Q: What static permittivity has been measured for Y2Ba0.7Sr0.3CuO5 (ceramic, at 10.7 GHz)?
A: 12.9.

Task: give the experimental result for RbI (at 2 MHz).
Answer: static permittivity 5

Q: What static permittivity has been measured for Ba3Ti5Ta6O28 (ceramic, at 5.3 GHz)?
A: 39.

Task: give the experimental result for PbNb2O6 (ceramic, poled, along poling axis, clamped (constant strain), low signal, 298 K).
Answer: static permittivity 190

Q: What static permittivity has been measured for Ba0.64Sr0.36TiO3 (film, at 200 Hz, 3 um thick film, near Curie temperature)?
A: 594.

Q: What static permittivity has been measured for Ca0.104Sr0.026Li0.435Nd0.435TiO3 (ceramic, perovskite, at microwave frequency, over 98% dense)?
A: 111.6.

Q: What static permittivity has been measured for NaNO2 (at 3.3 GHz, along b)?
A: 4.18.

Q: What static permittivity has been measured for PbI2 (0.5 to 3 MHz, 293 K)?
A: 20.8.

Task: give the experimental result for ZnO (300 K).
Answer: static permittivity 8.5

Task: give the experimental result for CaF2 (Fm-3m, fluorite, 298 K).
Answer: static permittivity 6.63

Task: give the experimental result for Zn1.2Ti0.033Zr0.167Fe1.6O4 (α).
Answer: static permittivity 41

Task: give the experimental result for BaSnO3 (film, 1 kHz to 1 MHz, heteroepitaxial on Nb-doped SrTiO3).
Answer: static permittivity 14.8

Q: What static permittivity has been measured for Ca0.68Nd0.08Sm0.2Ti0.8Al0.2O3 (ceramic, microwave frequency)?
A: 58.

Task: give the experimental result for KBr (low-temperature value where available).
Answer: static permittivity 4.52

Task: give the experimental result for Se (amorphous, at 25 GHz, 298 K).
Answer: static permittivity 6

Q: What static permittivity has been measured for PbZr0.46Ti0.54O3 (film, at 1 kHz, random orientation)?
A: 1004.

Task: give the experimental result for CaF2 (Fm-3m, fluorite, radio frequencies, natural mineral).
Answer: static permittivity 6.26

Task: give the experimental result for BeO (ceramic, at 8.5 GHz, 293 K).
Answer: static permittivity 6.57

Task: give the experimental result for BaTiO3 (P4mm, tetragonal, constant stress, [111]-poled engineered domains, 15 um domain size, along [111]).
Answer: static permittivity 2186

Q: What static permittivity has been measured for LiTaO3 (largest value, 300 K)?
A: 58.

Q: What static permittivity has been measured for V2O5 (along b)?
A: 20.1.

Q: What static permittivity has been measured for Ba8ZnTa6O24 (ceramic, hexagonal perovskite, microwave frequency, sintered at 1350 C)?
A: 30.5.

Q: What static permittivity has been measured for BaNiF4 (at 100 MHz, along a, 298 K)?
A: 8.

Q: What static permittivity has been measured for Bi12GeO20 (298 K)?
A: 40.

Task: give the experimental result for SiC (300 K).
Answer: static permittivity 9.72

Q: What static permittivity has been measured for Se (amorphous, 290 K)?
A: 6.24.

Task: give the experimental result for AlN (film, approximate).
Answer: static permittivity 10

Task: give the experimental result for Ba1.2Ti0.8O3 (amorphous, film, 250 nm spin-coated film).
Answer: static permittivity 15.6

Task: give the experimental result for Te (constant strain, in the basal plane).
Answer: static permittivity 33

Q: What static permittivity has been measured for Bi3.5Nd0.5Ti3O12 (ceramic, plate-like grains)?
A: 132.

Task: give the experimental result for Li2SO4(H2O) (component 33, 298 K).
Answer: static permittivity 6.5

Q: What static permittivity has been measured for KTaO3 (perovskite, 295 K)?
A: 243.